Laboratory data

- Fe (against stainless steel source at room temperature, for Fe, 298 K): isomer shift (measured) 0.1 mm/s
- Mg0.13Fe0.87SiO3 (Pbca, orthopyroxene, M1 site, against metallic iron at 295 K, for Fe, 295 K): isomer shift (measured) 1.17 mm/s
- YCo12B6 (relative to alpha-Fe foil, 18h site, h2 subspectrum, 0.5 wt% 57Fe, low temperature, for Fe): isomer shift (measured) 0.2 mm/s
- Fe0.958C0.042 (bct martensite, relative to iron; Fe third and fourth neighbours to C, for Fe, 298 K): isomer shift (measured) 0.01 mm/s
- Fe3O4 (magnetite, relative to metallic iron; sextet with 465 kG field; mineral in coal, for Fe, 298 K): isomer shift (measured) 0.65 mm/s
- TeBr4 (relative to 125I/Cu source, for Te, 80 K): isomer shift (measured) 1.6 mm/s
- Al65Cu20Fe15 (amorphous, film, relative to alpha-Fe at room temperature, effective value, for Fe, 298 K): isomer shift (measured) 0.26 mm/s
- Sb2S3 (amorphous, relative to SnO2 source, for Sb, 78 K): isomer shift (measured) -12.74 mm/s
- YCo12B6 (relative to alpha-Fe foil, 18h site, 0.5 wt% 57Fe, for Fe, 298 K): isomer shift (measured) 0.1 mm/s
- SnO2 (119Sn, against BaSnO3 at 300 K, for Sn): isomer shift (measured) 0 mm/s
- FeOOH (lepidocrocite, relative to alpha-Fe, for Fe, 297 K): isomer shift (measured) 0.38 mm/s
- Mg0.9Fe0.1SiO3 (garnet, relative to Fe; Fe3+; quenched from 18 GPa, 1800 C, for Fe, 298 K): isomer shift (measured) 0.31 mm/s
- I2 (against ZnTe, 129I scale, for I): isomer shift (measured) 0.83 mm/s
- TeO3 (α, vs 125I/Cu source, taking TeO2 as +0.91, for Te, 80 K): isomer shift (measured) -0.9 mm/s
- Ti0.24Fe2.76O4 (Fd-3m, spinel, relative to iron metal; Fe2+-like, A and B sites, for Fe, 298 K): isomer shift (measured) 0.73 mm/s
- TeBr4 (against 125I/Cu, at liquid nitrogen temperature, for Te): isomer shift (measured) 1.3 mm/s
- Ca2Al2.2Fe0.8Si3O12(OH) (epidote, relative to Fe; octahedral Fe3+, area fraction 0.08, for Fe, 298 K): isomer shift (measured) 0.3 mm/s
- Fe2O3 (hematite (α), relative to alpha-Fe, for Fe, 298 K): isomer shift (measured) 0.38 mm/s
- Ca2SnS4 (relative to BaSnO3 source at room temperature, for Sn, 77 K): isomer shift (measured) 1.14 mm/s
- FeS2 (Pa-3, pyrite, relative to alpha-Fe, mineral in coal, for Fe, 298 K): isomer shift (measured) 0.28 mm/s
- La1.65Ba0.35CuO4 (ceramic, tetragonal, relative to Fe metal; dilute 57Fe probe on Cu site, for Fe, 298 K): isomer shift (measured) 0.25 mm/s
- SnBr4 (relative to SnO2, for Sn, 80 K): isomer shift (measured) 1.15 mm/s
- Na3Fe(CN)5NH3(H2O) (relative to metallic Fe, for Fe, 298 K): isomer shift (measured) 0.007 mm/s
- Fe2O3 (R-3c, hematite, relative to α-Fe, natural sample, for Fe, 110 K): isomer shift (measured) 0.48 mm/s